Values from experiment

Ta2O5 (α, tetragonal) | measured | unit cell a = 3.808 Å
ZrSi2 (C49) | measured | unit cell a = 3.721 Å, b = 14.68 Å, c = 3.683 Å